| formula | Vickers hardness [kgf/mm²], experimental |
|---|---|
| Ni3Ta (δ, grains in as-solidified Ni-Al-Ta alloy, approximate) | 650 |
| Cr2O3 (rhombohedral) | 2300 |
| PtCu (rhombohedral mineral, 50 g load, along c) | 276.8 |
| TiN | 3000 |
| Al2O3 (ceramic, HV 0.5 load) | 2000 |
| ZrC (Fm-3m, NaCl type, 0.2 kgf load) | 2890 |
| Mo0.975Pt0.025 (186 K) | 544 |
| Al3Sc (Pm-3m, L1_2, 298 K) | 142 |
| Pt (soft condition) | 40 |
| V4C3 (cubic) | 2000 |
| TiC (cubic, 50 kg load) | 3000 |
| FeSi2 | 572.4 |